Laboratory data

Task: give the experimental result for YVO4 (I41/amd, zircon, along c, 300 to 943 K).
Answer: linear thermal expansion coefficient 7.21 10⁻⁶/K

Q: What linear thermal expansion coefficient has been measured for Os (P63/mmc, polycrystal, hcp, 295 K)?
A: 4.8 10⁻⁶/K.

Q: What linear thermal expansion coefficient has been measured for BaGdCoCuO6 (double perovskite, oxygen-deficient (O6-delta), wide-range average, may include chemical expansion, 298 to 1173 K)?
A: 16.3 10⁻⁶/K.

Q: What linear thermal expansion coefficient has been measured for Mg (P63/mmc, hcp, along c, 288 to 308 K)?
A: 27 10⁻⁶/K.

Task: give the experimental result for AlFe (1200 K).
Answer: linear thermal expansion coefficient 21.8 10⁻⁶/K

Q: What linear thermal expansion coefficient has been measured for Gd2Fe14B (paramagnetic, mean from Curie temperature to 1000 K)?
A: 15.6 10⁻⁶/K.

Q: What linear thermal expansion coefficient has been measured for V (provisional value, 100 K)?
A: 5.1 10⁻⁶/K.

Task: give the experimental result for CaF2 (140 K).
Answer: linear thermal expansion coefficient 11.7 10⁻⁶/K

Task: give the experimental result for KH2PO4 (along c).
Answer: linear thermal expansion coefficient 45 10⁻⁶/K

Q: What linear thermal expansion coefficient has been measured for Si3N4 (ceramic, hot-pressed, 1473 K)?
A: 3.2 10⁻⁶/K.

Q: What linear thermal expansion coefficient has been measured for CoFe2O4 (spinel, listed for 800 °C)?
A: 12.1 10⁻⁶/K.

Task: give the experimental result for Al (mean, 99.99% Al, 283 to 333 K).
Answer: linear thermal expansion coefficient 23.03 10⁻⁶/K

Task: give the experimental result for TiO (300 K).
Answer: linear thermal expansion coefficient 6.73 10⁻⁶/K

Q: What linear thermal expansion coefficient has been measured for Be (polycrystal, c.p.h., 293 K)?
A: 11.3 10⁻⁶/K.

Task: give the experimental result for Tm (P63/mmc, hcp, polycrystalline average, 297 K).
Answer: linear thermal expansion coefficient 13.3 10⁻⁶/K

Q: What linear thermal expansion coefficient has been measured for Ga (orthorhombic, along a, 293 K)?
A: 16.6 10⁻⁶/K.

Task: give the experimental result for Al2O3 (ceramic, substrate ceramic).
Answer: linear thermal expansion coefficient 6 10⁻⁶/K

Task: give the experimental result for Be (polycrystal, extruded structural-grade beryllium).
Answer: linear thermal expansion coefficient 11.5 10⁻⁶/K

Task: give the experimental result for Al2O3 (ceramic, 99.9% pure, 298 to 1473 K).
Answer: linear thermal expansion coefficient 8.3 10⁻⁶/K

Q: What linear thermal expansion coefficient has been measured for C (Fd-3m, diamond, 273 to 673 K)?
A: 2.8 10⁻⁶/K.

Task: give the experimental result for ZnSe (negative minimum of expansion, 32 K).
Answer: linear thermal expansion coefficient -0.69 10⁻⁶/K

Q: What linear thermal expansion coefficient has been measured for Pu (Fm-3m, δ, mean over phase range, on heating)?
A: -9.7 10⁻⁶/K.

Q: What linear thermal expansion coefficient has been measured for U (β, along c, 935 to 1045 K)?
A: 5.6 10⁻⁶/K.

Q: What linear thermal expansion coefficient has been measured for GaP (800 K)?
A: 6 10⁻⁶/K.

Q: What linear thermal expansion coefficient has been measured for SiO2 (amorphous, vitreous, 293 to 1522 K)?
A: 0.504 10⁻⁶/K.

Q: What linear thermal expansion coefficient has been measured for NaF (Fm-3m, NaCl type)?
A: 32 10⁻⁶/K.

Task: give the experimental result for Mg (P63/mmc, hcp, along c, 296.5 to 373 K).
Answer: linear thermal expansion coefficient 23.8 10⁻⁶/K

Q: What linear thermal expansion coefficient has been measured for ZrB2?
A: 8.28 10⁻⁶/K.

Task: give the experimental result for ZrB2 (hexagonal, along c, 298 to 1273 K).
Answer: linear thermal expansion coefficient 5.9 10⁻⁶/K

Task: give the experimental result for Cu (82 to 289 K).
Answer: linear thermal expansion coefficient 14.2 10⁻⁶/K

Task: give the experimental result for Al (293 to 373 K).
Answer: linear thermal expansion coefficient 24.6 10⁻⁶/K

Task: give the experimental result for LiH (Fm-3m, NaCl type, 7Li isotope, 413 to 513 K).
Answer: linear thermal expansion coefficient 53.3 10⁻⁶/K